Measured properties

Mg (polycrystal, 100 K) | measured | resistivity 0.91 μΩ cm
In0.10Pb0.90 (298 K) | measured | resistivity 28.27 μΩ cm
W2B5 (P63/mmc, D8h) | measured | resistivity 21 μΩ cm
Po (β, rhombohedral, 298 K) | measured | resistivity 44 μΩ cm
Cs (273 K) | measured | resistivity 18.1 μΩ cm
TiN (Fm-3m, NaCl type) | measured | resistivity 22 μΩ cm
La (dhcp, 298 K) | measured | resistivity 61.5 μΩ cm
PtMn (film, antiferromagnetic thin film, about 250 A thick, 298 K) | measured | resistivity 150 μΩ cm
ZrN (fcc) | measured | resistivity 21 μΩ cm
Sn | measured | resistivity 13.1 μΩ cm
Au (polycrystal, 900 K) | measured | resistivity 7.86 μΩ cm
Ag (273 K) | measured | resistivity 1.53 μΩ cm
C6Li (stage 1, along c, 300 K) | measured | resistivity 50 μΩ cm
W (1400 K) | measured | resistivity 37 μΩ cm
TiSi2 (approximate) | measured | resistivity 15 μΩ cm
Cu0.977Re0.023 (film, as-deposited sputtered film, 150 nm thick) | measured | resistivity 6.41 μΩ cm